{"formula": "Si (thermal oxide film on silicon, with SiO2, SiO2's edge is higher)", "source": "experimental", "size of the conduction band offset [eV]": 3.1}